Laboratory data

When ErNi7B3 is measured, the Curie-Weiss temperature is 2 K.

When EuTe (Fm-3m, rock salt) is measured, the Curie-Weiss temperature is -5 K.